{"formula": "MnO (Fm-3m, NaCl structure, paramagnetic state, for Mn)", "source": "lab-measured", "effective paramagnetic moment [μB]": 5.5}
{"formula": "Fe2(SO4)3 (for Fe)", "source": "lab-measured", "effective paramagnetic moment [μB]": 5.85}
{"formula": "CrCl3 (for Cr)", "source": "lab-measured", "effective paramagnetic moment [μB]": 3.69}
{"formula": "CoTiO3 (for Co, in the basal plane)", "source": "lab-measured", "effective paramagnetic moment [μB]": 5.28}
{"formula": "LaCoO3 (perovskite, for Co)", "source": "lab-measured", "effective paramagnetic moment [μB]": 4.5}
{"formula": "NaO2 (Pa-3, II (pyrite), per O2- ion, Curie-Weiss fit in phase II, for O)", "source": "lab-measured", "effective paramagnetic moment [μB]": 1.79}
{"formula": "NiF2(H2O)4 (for Ni)", "source": "lab-measured", "effective paramagnetic moment [μB]": 3.26}
{"formula": "RuO2 (for Ru, 298 K)", "source": "lab-measured", "effective paramagnetic moment [μB]": 0.78}